## CuInSe2 (polycrystal, Cu-poor CuInSe2 film surface, chemical bath deposited CdS with S/Se intermixing, with CdS, CuInSe2's edge is higher)
Experimental results
size of the valence band offset: 0.8 eV

## ZnTe (with HgTe)
Experimental results
size of the valence band offset: 0.25 eV